By experiment, one obtains for ZrSiO4 (I41/amd, zircon, given as specific gravity) a density of 4.7 g/cm³.